Experimental results

- EuTe (Fm-3m, rock salt, undoped, insulating): unit cell (experimental) a = 6.598 Å
- Na4Fe2(OH)2(SO4)4(H2O)3 (metasideronatrite): unit cell (experimental) a = 7.357 Å, b = 16.002 Å, c = 7.102 Å
- Ca5Si6O17(H2O)5 (tobermorite 11 A, orthorhombic subcell, I2mm setting): unit cell (experimental) a = 5.632 Å, b = 3.692 Å, c = 22.487 Å
- Mg2Ge (Fm-3m, antifluorite, 298 K): unit cell (experimental) a = 6.38 Å
- RbCN (pyrite-like): unit cell (experimental) a = 6.82 Å
- PrP5O14 (monoclinic I): unit cell (experimental) c = 13.02 Å
- CrN (powder, face-centred cubic): unit cell (experimental) a = 4.15 Å
- CdTe (F-43m, zincblende, 300 K): unit cell (experimental) a = 6.484 Å
- Ni2PSn (Ni2PSn type, annealed at 700 °C, in Ni-P-Sn multiphase sample): unit cell (experimental) a = 12.82 Å
- Li1.5Fe0.5Ti1.5(PO4)3 (R-3c, powder, Nasicon type, 673 K): unit cell (experimental) a = 8.546 Å, c = 21.126 Å
- SrSO4 (celestine): unit cell (experimental) a = 8.371 Å, b = 5.355 Å, c = 6.87 Å
- Mn3AlGaGe3O12 (Ia-3d, garnet): unit cell (experimental) a = 11.95 Å
- Cs3Ta5O14 (orthorhombic): unit cell (experimental) a = 26.235 Å
- (SnSe)1.15(V1.23Se2)1 (film, SnSe sublattice of misfit layer compound): unit cell (experimental) a = 5.927 Å
- Cs2MoO4 (ceramic, orthorhombic, 298 K): unit cell (experimental) a = 6.563 Å, b = 11.618 Å, c = 8.514 Å
- MnO2 (P42/mnm, rutile): unit cell (experimental) a = 4.404 Å, c = 2.877 Å
- PbI2 (P63mc, 4H): unit cell (experimental) a = 4.56 Å, c = 13.96 Å
- Sr5Bi3 (P63/mcm, Mn5Si3 type): unit cell (experimental) a = 9.63 Å, c = 7.67 Å
- Si3N4 (P63/m, powder, β, starting powder): unit cell (experimental) a = 7.609 Å, c = 2.91 Å
- ThN (Fm-3m, rock salt): unit cell (experimental) a = 5.159 Å
- CsGeH3 (TlI type): unit cell (experimental) a = 5.168 Å, b = 14.435 Å, c = 5.966 Å
- SrB2Si2O8 (powder, pekovite, 298 K): unit cell (experimental) a = 8.159 Å, b = 7.925 Å, c = 8.918 Å
- SiO2 (P6/mmm, dodecasil 1H, clathrasil framework containing guest molecules): unit cell (experimental) a = 13.783 Å, c = 11.19 Å
- TiSb2 (I4/mcm, CuAl2 type (C16)): unit cell (experimental) a = 6.65 Å, c = 5.8 Å
- Pb4Ca6(PO4)6(OH)2 (P63/m, apatite): unit cell (experimental) a = 9.619 Å, c = 7.056 Å
- Al71.5Co25.5Ni3 (pentagonal quasicrystal, period along the fivefold axis, annealed at 1160 C): unit cell (experimental) c = 8.2 Å
- (NH4)11.41Na1.36Al13.36Si22.64O72.45(H2O)20.6 (phillipsite): unit cell (experimental) a = 10.051 Å, b = 14.202 Å, c = 8.728 Å
- CaNi5H6.2 (powder, δ, hexagonal): unit cell (experimental) a = 5.35 Å, c = 4.256 Å
- La0.67Ba0.33Mn0.97Ni0.03O3 (ceramic, orthorhombic perovskite): unit cell (experimental) a = 5.513 Å, b = 7.801 Å, c = 5.532 Å
- PbSO4 (anglesite, orthorhombic): unit cell (experimental) a = 6.955 Å
- YBa1.7La0.3Ni0.3Cu2.7O7 (powder, orthorhombic, nominal oxygen content, 7±δ): unit cell (experimental) a = 3.824 Å, b = 3.885 Å, c = 11.653 Å
- Ni(NH3)6I2 (Fm-3m, K2PtCl6 type (J1_1)): unit cell (experimental) a = 10.9 Å